## Fe3S4 (Fd-3m, spinel)
Measured results
unit cell: a = 9.875 Å

## Hf (hexagonal)
Measured results
unit cell: a = 3.206 Å, c = 5.087 Å

## PbI2 (P63mc, Cd(OH)Cl type (C27))
Measured results
unit cell: a = 4.557 Å, c = 13.958 Å

## Ba2GeS4 (orthorhombic)
Measured results
unit cell: b = 6.885 Å

## Al2Si4O10(OH)2 (pyrophyllite, monoclinic)
Measured results
unit cell: a = 5.15 Å, b = 8.92 Å

## BaO2(H2O)8 (tetragonal)
Measured results
unit cell: a = 6.51 Å, c = 11.5 Å

## Co5.25(OH)9(NO3)1.5 (green basic cobalt nitrate IIIα, disordered double-layer structure, disordered layers, idealised composition)
Measured results
unit cell: a = 3.13 Å

## Rb4TlSbBr12 (tetragonal, distorted K2PtCl6 type, 294 K)
Measured results
unit cell: a = 7.56 Å, c = 10.679 Å

## Nd2O3 (Ia-3, D5_3 (bixbyite type))
Measured results
unit cell: a = 11.05 Å

## HoAuSn (F-43m, powder, MgAgAs type)
Measured results
unit cell: a = 6.624 Å

## LiRb(PO3)2
Measured results
unit cell: a = 19.362 Å, b = 19.025 Å, c = 13.231 Å

## HgO (trigonal, P3(1,2)21)
Measured results
unit cell: a = 3.577 Å, c = 8.681 Å